Bandgap
- LiAlB14: 1.82 eV
- CrB: 0 eV
- La3Ru8B6: 0 eV
- MnB: 0 eV